Experimental results

Experiment gives H10K2Al6(PO4)10(H2O)15 (at 589 nm, greatest principal value) a refractive index of 1.5.

Experiment gives CdSe (at 1060 nm, along c) a refractive index of 2.6.

Experiment gives BeSO4(H2O)4 (at 532.1 nm, in the basal plane, 298 K) a refractive index of 1.5.

Experiments find that Ca6Al2(SO4)3(OH)12(H2O)26 (P31c, at 589 nm, ettringite, natural, Scawt Hill, in the basal plane) has a refractive index of 1.5.

Experiment gives SrS2O6(H2O)4 (at 589 nm, hexagonal, along c) a refractive index of 1.5.

Experiments find that InP (at 5000 nm, cubic) has a refractive index of 3.1.

Experiment gives KAlSiO4 (at 589 nm, kaliophilite, orthorhombic, least principal value) a refractive index of 1.5.

Experiment gives Mg(OH)2 (P-3m1, at 589 nm, brucite, in the basal plane) a refractive index of 1.6.

Experiment gives As2S3 (film, at 550 nm) a refractive index of 2.6.

Experiments find that Al2SiO4F2 (at 656.3 nm, topaz, least principal value) has a refractive index of 1.6.

Experiments find that CdTe (at 1300 nm, cubic, -43m) has a refractive index of 2.8.

Experiments find that CaTiSiO5 (at 589 nm, titanite, natural gem, Brazil, least principal value) has a refractive index of 1.9.

Experiments find that NH4H2PO4 (at 540 nm, in the basal plane, 298 K) has a refractive index of 1.5.

Experiment gives Nb (at 605 nm) a refractive index of 2.9.

Experiments find that WO3 (at 500 nm, thin-film databook value) has a refractive index of 2.

Experiments find that CaSiO3 (at 589 nm, wollastonite, triclinic, middle principal value) has a refractive index of 1.6.

Experiment gives MnO (Fm-3m, at 589 nm, halite type) a refractive index of 2.2.

Experiments find that Mg5(OH)2(H2O)4Si8O20(H2O)4 (C2/m, at 589 nm, palygorskite, least principal value) has a refractive index of 1.5.

Experiments find that Zn3(PO4)2(H2O)4 (at 589 nm, parahopeite, single tabulated value) has a refractive index of 1.6.

Experiments find that Mg3B7O13Cl (boracite, yellow light, least principal value) has a refractive index of 1.7.

Experiments find that Rb2Pt(CN)4(H2O)3 (at 589 nm, middle principal value) has a refractive index of 1.6.

Experiments find that LiNO3 (at 589 nm, along c) has a refractive index of 1.4.

Experiment gives KB5O8(H2O)4 (at 589 nm, least principal value) a refractive index of 1.4.

Experiment gives Mn2Al4O3(SiO3)5 (at 589 nm, least principal value) a refractive index of 1.5.